Measured properties

Q: What refractive index has been measured for Na2Ca8Al6O18 (at 589 nm, greatest principal value)?
A: 1.71.

Task: give the experimental result for KAlSi3O8 (at 589 nm, orthoclase, middle principal value, 298 K).
Answer: refractive index 1.524

Q: What refractive index has been measured for SiO2 (P43212, at 589 nm, cristobalite (low, tetragonal), in the basal plane)?
A: 1.487.

Q: What refractive index has been measured for KNbO3 (at 532.1 nm, along c)?
A: 2.3807.